Laboratory data

Researchers measured ZnS (uniaxial polymorph, typical value, in the basal plane) and found that its refractive index is 2.354.
When TiO2 (I41/amd, powder, anatase, pigment average, visible) is measured, the refractive index is 2.52.
Researchers measured Ge (near infrared) and found that its refractive index is 4.
When CeO2 (film, at 550 nm) is measured, the refractive index is 2.25.
Researchers measured NaBi(MoO4)2 (I41/a, at 404.6 nm, scheelite type, in the basal plane) and found that its refractive index is 2.509.
Researchers measured Zn5AgInS7 (at 1064 nm, along c, 298 K) and found that its refractive index is 2.34.
Researchers measured Na6(CO3)(SO4)2 (at 589 nm, burkeite, artificial material, greatest principal value) and found that its refractive index is 1.492.
Researchers measured Co(ClO4)2 (at 589 nm) and found that its refractive index is 1.5.
Researchers measured La(NO3)3(H2O)6 (at 589 nm, greatest principal value) and found that its refractive index is 1.592.
When Fe2O3 (at 589 nm, maghemite) is measured, the refractive index is 2.63.
When K2MgSi5O12 (at 589 nm, α, isometric) is measured, the refractive index is 1.501.
When NaCaAlSi2O7 (P-421m, at 589 nm, sodium melilite, in the basal plane) is measured, the refractive index is 1.58.
Researchers measured KTaO3 (at 589 nm) and found that its refractive index is 2.2425.
When LiIO3 (at 354.7 nm, along c) is measured, the refractive index is 1.8113.
Researchers measured NiCl2(H2O)6 (C2/m, at 589 nm, nickelbischofite, middle principal value) and found that its refractive index is 1.617.
When Fe (at 10000 nm) is measured, the refractive index is 6.3.
Researchers measured Ta2O5 (film) and found that its refractive index is 2.19.
When (NH4)2UO2(SO4)2(H2O)2 (P21/c, greatest principal value) is measured, the refractive index is 1.6.
When Mn13SbSi2O24 (at 589 nm, langbanite, along c) is measured, the refractive index is 2.31.
Researchers measured AlP (at the photon energy of the band gap, 298 K) and found that its refractive index is 3.027.
When GaAs (at photon energy equal to the band gap) is measured, the refractive index is 3.66.
Researchers measured TaN (film, at 632.8 nm) and found that its refractive index is 3.343.
Researchers measured NaMnPO4 (Pnma, at 589 nm, natrophilite, olivine type, natural mineral, greatest principal value) and found that its refractive index is 1.684.
Researchers measured B2O3 (amorphous, visible light, exact wavelength for index not clear) and found that its refractive index is 1.456.